composition, source, bulk modulus [GPa]
"Be4B (ceramic, contains BeO and BeB2 impurities, some porosity)", lab-measured, 132
"NaCl (Fm-3m, rock salt, adiabatic, 300 K)", lab-measured, 24.66
"BaF2 (Fm-3m, frankdicksonite, adiabatic, 298 K)", lab-measured, 57.8
Ag (approximate value), lab-measured, 110
CeO2, lab-measured, 220
"Ti (P63/mmc, α (hcp))", lab-measured, 105.1
V2O3, lab-measured, 173.5
"SiO2 (α-quartz, low-temperature limit)", lab-measured, 37
LaAs, lab-measured, 92
"MgSiO3 (ilmenite, adiabatic, 298 K)", lab-measured, 210
"La2CuO4 (from the measured stiffnesses, 297 K)", lab-measured, 113
"Sm0.75Y0.25S (Fm-3m, polycrystal, NaCl type)", lab-measured, 8.33
"Cu (approximate engineering value, 293 K)", lab-measured, 130
"Al2O3 (ceramic, 99.5% alumina with aluminosilicate glass, density 3.89 g/cm3)", lab-measured, 231.7
"Fe (Im-3m, α (bcc), isothermal)", lab-measured, 175.8
Nb2AsC (MAX phase), lab-measured, 224
CuH (298 K), lab-measured, 72.5
"FeCr2O4 (chromite, spinel, adiabatic, 298 K)", lab-measured, 203.3
"C60 (fcc, recommended value, 298 K)", lab-measured, 9.6
"Fe2SiO4 (adiabatic, 600 K)", lab-measured, 131.8
"ZrSiO4 (I41/amd, zircon)", lab-measured, 225
"MgO (Fm-3m, rock salt, isothermal, from single-crystal constants, 298 K)", lab-measured, 160.35
InP, lab-measured, 72.47
"Os (P63/mmc, hcp)", lab-measured, 418
MgO (isothermal), lab-measured, 159.8
"NH4Cl (solid, from single-crystal elastic constants, cubic, 298 K)", lab-measured, 17.8
"Fe0.808Co0.192 (isothermal, pressure derivative assumed 4)", lab-measured, 169
"Mg2GeO4 (olivine, adiabatic, 298 K)", lab-measured, 120
BaSO4 (barite), lab-measured, 58.9
Th (isothermal), lab-measured, 54
"ZrSiO4 (zircon (metamict), metamict, radiation-damaged; adiabatic, Hill average, 298 K)", lab-measured, 165.47
"KBr (Fm-3m, rock salt, isothermal, from single-crystal constants, 300 K)", lab-measured, 14.32